Values from experiment

[experimental] Pu (γ, face-centered orthorhombic): density = 17 g/cm³
[experimental] Cu3AsSe4 (sphalerite type): density = 5.6 g/cm³